Experimental results

compound & method & unit cell \\
\hline
Na1.75FePO4F (orthorhombic) & experiment & a = 5.219 Å, b = 13.893 Å, c = 11.602 Å \\
LiK2GaAs2 (orthorhombic) & experiment & a = 12.445 Å, b = 15.243 Å, c = 6.232 Å \\